Laboratory data

[lab-measured] CuGaS2 (I-42d, chalcopyrite, 298 K): unit cell = a = 5.347 Å, c = 10.474 Å
[lab-measured] Hg3S2Cl2 (cubic): unit cell = a = 8.94 Å
[lab-measured] Li (Im-3m, bcc, isotope 7Li, 298 K): unit cell = a = 3.51 Å
[lab-measured] Sr5Cr3F19: unit cell = a = 14.24 Å, c = 7.29 Å
[lab-measured] Pb5S2I6 (monoclinic): unit cell = a = 14.28 Å
[lab-measured] Fe3C (orthorhombic): unit cell = a = 4.51 Å, b = 5.08 Å, c = 6.73 Å
[lab-measured] Al67Cr15Cu18 (hexagonal): unit cell = a = 12.82 Å, c = 12.71 Å
[lab-measured] PtSn2 (cubic): unit cell = a = 6.426 Å
[lab-measured] IrSb3 (Im-3, polycrystal, skutterudite): unit cell = a = 9.247 Å
[lab-measured] Ca5(PO4)3Cl (P63/m, hexagonal, lightly Mn- or Ce-doped): unit cell = a = 9.635 Å, c = 6.762 Å
[lab-measured] HoS (Fm-3m, NaCl type): unit cell = a = 5.465 Å
[lab-measured] Hg3S2F2 (cubic): unit cell = a = 8.14 Å